Values from experiment

Task: give the experimental result for KH2AsO4 (along a, 293 K).
Answer: linear thermal expansion coefficient 23.4 10⁻⁶/K